formula & method & activation energy of diffusion [kJ/mol] \\
\hline
Au0.495Cd0.505 (for Au, 713 to 823 K) & experiment & 109.7 \\
Ca (for Ca) & experiment & 161 \\